Measured properties

In the laboratory, Al2O3 (R-3c, sapphire, rod axis 59 degrees from c-axis; relative to length at 293 K, along 59° from c, 600 K) shows a linear thermal expansion coefficient of 7.8 10⁻⁶/K.

In the laboratory, SrI2 (SrI2-I orthorhombic, along b) shows a linear thermal expansion coefficient of 22 10⁻⁶/K.

According to lab measurements, CsZr2(PO4)3 (mean linear coefficient, 73 to 1273 K) has a linear thermal expansion coefficient of 0 10⁻⁶/K.

According to lab measurements, BN (film) has a linear thermal expansion coefficient of 1 10⁻⁶/K.

In the laboratory, Al2O3 (R-3c, corundum (ruby), ruby, about 0.05% Cr; 60-deg orientation, 293 to 773 K) shows a linear thermal expansion coefficient of 7.7 10⁻⁶/K.

In the laboratory, LiH (polycrystal, mean, pressed rods, 300 to 755 K) shows a linear thermal expansion coefficient of 52 10⁻⁶/K.

According to lab measurements, CaYAlO4 (Nd-doped, along a, 298 K) has a linear thermal expansion coefficient of 10 10⁻⁶/K.

In the laboratory, TlBr (Pm-3m, CsCl type) shows a linear thermal expansion coefficient of 57 10⁻⁶/K.

According to lab measurements, Zn (298 K) has a linear thermal expansion coefficient of 30 10⁻⁶/K.

According to lab measurements, Ni (polycrystal, fcc, 99.97% min purity commercial nickel, 294 to 589 K) has a linear thermal expansion coefficient of 14 10⁻⁶/K.

According to lab measurements, C (graphite, pyrolytic graphite, oriented crystallites, in the basal plane) has a linear thermal expansion coefficient of 0.66 10⁻⁶/K.

In the laboratory, As2Se3 (amorphous, 293 K) shows a linear thermal expansion coefficient of 21 10⁻⁶/K.